Task: give the experimental result for SiO2 (P42/mnm, stishovite, from high-pressure experiments).
Answer: bulk modulus 316 GPa

Q: What bulk modulus has been measured for LiIO3 (hexagonal, adiabatic, Hill average from single-crystal elastic constants, 293 K)?
A: 33.53 GPa.

Task: give the experimental result for C (Fd-3m, diamond, 295 K).
Answer: bulk modulus 444 GPa

Q: What bulk modulus has been measured for Nb (adiabatic)?
A: 168 GPa.

Q: What bulk modulus has been measured for NiO (Fm-3m, NaCl type)?
A: 196 GPa.

Task: give the experimental result for InVO4 (Cmcm, CrVO4-type).
Answer: bulk modulus 69 GPa

Task: give the experimental result for Al2BeO4 (chrysoberyl, isothermal, K' assumed 4).
Answer: bulk modulus 242 GPa

Task: give the experimental result for V (adiabatic).
Answer: bulk modulus 157 GPa

Q: What bulk modulus has been measured for W?
A: 333 GPa.

Q: What bulk modulus has been measured for GaSb (F-43m, zincblende)?
A: 57 GPa.

Q: What bulk modulus has been measured for C2N2(CH2) (orthorhombic, second-order Birch-Murnaghan fit, 298 K)?
A: 258 GPa.

Q: What bulk modulus has been measured for CsVO3 (linear P-V fit)?
A: 62.9 GPa.

Task: give the experimental result for CsBr (Pm-3m, CsCl type, mean cation polyhedral modulus, equals crystal's by symmetry).
Answer: bulk modulus 15.5 GPa

Task: give the experimental result for InN (P63mc, wurtzite).
Answer: bulk modulus 126 GPa

Task: give the experimental result for Cu (140 K).
Answer: bulk modulus 140.5 GPa

Q: What bulk modulus has been measured for Fe0.950Ni0.050 (α (bcc))?
A: 156 GPa.